Laboratory data

composition, source, unit cell
"UP2O7 (K6_1 type, cubic)", lab-measured, a = 8.63 Å
"Ca10(SiO4)3(SO4)3F2 (fluorellestadite, 573 K)", lab-measured, "a = 9.482 Å, c = 6.955 Å"
"CuAl2 (θ, tetragonal)", lab-measured, "a = 6.054 Å, c = 4.894 Å"
"NdZn (Pm-3m, CsCl type, 298 K)", lab-measured, a = 3.667 Å
La3Ni2B2N3 (tetragonal), lab-measured, a = 3.712 Å
"Co3S4 (Fd-3m, spinel)", lab-measured, a = 9.399 Å
"CaWO4 (I41/a, scheelite)", lab-measured, "a = 5.26 Å, c = 11.35 Å"
Bi2Ni3Se2 (Bi2Ni3S2 type (parkerite)), lab-measured, "a = 11.224 Å, b = 8.188 Å, c = 8.1 Å"